Measured properties

As measured, NbTe2 (ceramic, sintered bar, 300 K) is found to have a thermal conductivity of 0.019 W/(cm K).